Values from experiment

compound	Curie temperature (measured) [K]
Gd0.8Ho0.2Ni2	70
La(Fe0.88Si0.12)13H1.63 (powder, first-order transition, zero field, epoxy-bonded powder, H content inferred from transition temperature)	332
ZnSiAs2 (I-42d, polycrystal, chalcopyrite, doped with 2 wt% Mn, p-type)	337
Fe2MnSi (Fm-3m, L2_1, second magnetic transition at 69 K)	214
(Pr0.96Gd0.04)3Tl	34
PdFe0.007Mn0.05 (reentrant, spin glass below 4 K)	13.5
Fe74Si26	825
Cu2MnSn	530
CoVSb (F-43m, C1_b half-Heusler)	58
Zr0.6Nb0.4Fe2 (approximate)	218
Dy0.1Er0.9Al2 (Fd-3m, cubic Laves (MgCu2 type))	16.3
La0.6Bi0.4Mn0.6Ni0.4O3 (Pnma, polycrystal, orthorhombic perovskite, approximate, short-range ferromagnetism)	200
YFe10.8Re1.2 (I4/mmm, ThMn12 type)	460
GdMg	102
Dy0.4Ho0.6Al2 (in a field of 19 kOe)	54
Pr1.105Fe4B4	7.5